Experimental results

## Ta (polycrystal, read from a graph, for Ni, 2053 K)
Experimental results
diffusion coefficient: 1.1e-09 cm²/s

## Fe (Im-3m, α (bcc), for Mo, 1073 K)
Experimental results
diffusion coefficient: 7e-12 cm²/s

## AgBr (average over 0-0.1 mol% Pb2+, for Pb, 473 K)
Experimental results
diffusion coefficient: 1e-08 cm²/s

## Cu2S (for Se, 967 K)
Experimental results
diffusion coefficient: 4.9e-09 cm²/s